Values from experiment

Experiment gives W (Im-3m, bcc, sublimation enthalpy at 298 K, 298 K) a cohesive energy of 849.4 kJ/mol. Experiments find that Kr (Fm-3m, fcc, extrapolated to 0 K and zero pressure, 0 K) has a cohesive energy of 11.2 kJ/mol. Experiment gives Na (standard sublimation enthalpy, 298 K) a cohesive energy of 107.5 kJ/mol. Experiments find that Ti (enthalpy of atomization) has a cohesive energy of 469 kJ/mol. Experiments find that Zr (enthalpy of atomisation at 298 K, 298 K) has a cohesive energy of 611 kJ/mol. Experiments find that HgSe has a cohesive energy of 344 kJ/mol. Experiment gives Cd (enthalpy of atomisation at 298 K, from standard state, 298 K) a cohesive energy of 111.8 kJ/mol. Experiments find that Pd (enthalpy of sublimation at 25 C, 298 K) has a cohesive energy of 389 kJ/mol. Experiments find that Si (standard enthalpy of atomization at 298 K, 298 K) has a cohesive energy of 456 kJ/mol. Experiments find that Os (atomisation enthalpy) has a cohesive energy of 791 kJ/mol. Experiments find that Tb (heat of sublimation at 25 C, 298 K) has a cohesive energy of 388.7 kJ/mol. Experiment gives Cs (atomisation enthalpy from standard state) a cohesive energy of 78.2 kJ/mol. Experiments find that Mg (atomisation enthalpy at 298 K, 298 K) has a cohesive energy of 146 kJ/mol. Experiments find that Hg (solid, sublimation enthalpy at melting point, 234 K) has a cohesive energy of 64 kJ/mol. Experiments find that Pt (fcc, standard enthalpy of atomization at 298 K, 298 K) has a cohesive energy of 567.7 kJ/mol. Experiment gives Cd (P63/mmc, hcp, sublimation enthalpy) a cohesive energy of 112 kJ/mol.